## GaN (P63mc, film, wurtzite, A1, zero-pressure value of linear fit)
Measured results
zone-centre TO phonon: 531.7 cm⁻¹

## Si (Fd-3m, diamond, 770 K)
Measured results
zone-centre TO phonon: 510 cm⁻¹

## Si (calibration standard band position)
Measured results
zone-centre TO phonon: 520.3 cm⁻¹

## PbF2 (Fm-3m, fluorite, F1u mode)
Measured results
zone-centre TO phonon: 103 cm⁻¹

## Cd0.9Mn0.1Te (CdTe-like mode, 298 K)
Measured results
zone-centre TO phonon: 140 cm⁻¹

## KF
Measured results
zone-centre TO phonon: 191.1 cm⁻¹

## LiF (main oscillator of two-oscillator fit, 1060 K)
Measured results
zone-centre TO phonon: 271 cm⁻¹

## GaAs (film, RF-sputtered film on GaAs (001), possibly poorly crystalline, 298 K)
Measured results
zone-centre TO phonon: 266 cm⁻¹

## PbS (Fm-3m, NaCl structure)
Measured results
zone-centre TO phonon: 70 cm⁻¹

## Mg2Si (300 K)
Measured results
zone-centre TO phonon: 271 cm⁻¹

## PbTe (film)
Measured results
zone-centre TO phonon: 18.2 cm⁻¹

## CdSe (P63mc, wurtzite, A1)
Measured results
zone-centre TO phonon: 166 cm⁻¹

## ZnSe (cubic)
Measured results
zone-centre TO phonon: 208 cm⁻¹

## Si (Fd-3m, TO and LO equal)
Measured results
zone-centre TO phonon: 520.2 cm⁻¹

## SiC (F-43m, film, 3C)
Measured results
zone-centre TO phonon: 796.5 cm⁻¹

## MgO (film, cubic)
Measured results
zone-centre TO phonon: 400 cm⁻¹

## ZnS0.816Se0.184 (upper of two TO modes)
Measured results
zone-centre TO phonon: 274 cm⁻¹

## AlN (wurtzite, E1, 532 nm excitation, 298 K)
Measured results
zone-centre TO phonon: 669.1 cm⁻¹

## ZnS (P63mc, wurtzite, 298 K)
Measured results
zone-centre TO phonon: 274 cm⁻¹

## Si (film, approximate; 50 nm excimer-laser-crystallised polycrystalline film on silica glass, 298 K)
Measured results
zone-centre TO phonon: 515 cm⁻¹

## SrF2
Measured results
zone-centre TO phonon: 218 cm⁻¹

## CsI (Pm-3m, CsCl structure, 298 K)
Measured results
zone-centre TO phonon: 63.7 cm⁻¹

## In0.53Ga0.47As (F-43m, zincblende, InAs-type mode, 298 K)
Measured results
zone-centre TO phonon: 224 cm⁻¹

## InAs (F-43m, zincblende, 4.2 K)
Measured results
zone-centre TO phonon: 218.9 cm⁻¹

## KF (table mostly at 300 K)
Measured results
zone-centre TO phonon: 191 cm⁻¹

## LiCl (film)
Measured results
zone-centre TO phonon: 204 cm⁻¹

## NaCl (Fm-3m, NaCl type)
Measured results
zone-centre TO phonon: 166.5 cm⁻¹

## CdTe (film, 300 Å cap layer on HgTe/CdTe superlattice, 10 K)
Measured results
zone-centre TO phonon: 143 cm⁻¹

## Si (film, diamond, film crystallised from a-Si:H by heating to 725 C, 298 K)
Measured results
zone-centre TO phonon: 520 cm⁻¹

## LiCl (Fm-3m, film, NaCl structure, 90 K)
Measured results
zone-centre TO phonon: 217.5 cm⁻¹

## CdTe (80 K)
Measured results
zone-centre TO phonon: 143 cm⁻¹

## NaI
Measured results
zone-centre TO phonon: 124 cm⁻¹